[experimental] ZrW2O8 (film, cubic, on quartz, sputtered, annealed; average across phase transition, 288 to 973 K): linear thermal expansion coefficient = -10.08 10⁻⁶/K
[experimental] LuPO4 (I41/amd, zircon, 293 to 1273 K): linear thermal expansion coefficient = 6.2 10⁻⁶/K
[experimental] Cr (300 K): linear thermal expansion coefficient = 4.5 10⁻⁶/K
[experimental] U (Im-3m, γ, bcc, 1175 to 1400 K): linear thermal expansion coefficient = 20 10⁻⁶/K